Values from experiment

| formula | mean surface energy [J/m²], experimental |
|---|---|
| Mo (Im-3m, bcc, 2073 K) | 2 |
| Al (solid, extrapolated to melting point, 933 K) | 1.08 |
| W (solid-vapour, near melting point) | 2.9 |
| Fe (Im-3m, δ, high temperature, near melting point) | 2.22 |
| Pb (high temperature, near melting point) | 0.62 |
| Au (fcc, value for 0 K, 0 K) | 1.56 |
| H2O (ice, ice/air interface) | 0.109 |
| Au (1176 to 1306 K) | 1.39 |